Mg2SiO4 (Fd-3m, spinel, in vacuum, from Grüneisen-theory fit to measured V/V0, 294 K) by measurement -> volume thermal expansion coefficient 15.1 10⁻⁶/K
Ca5(CrO4)3Cl (β, apatite, 973 to 1073 K) by measurement -> volume thermal expansion coefficient 13.2 10⁻⁶/K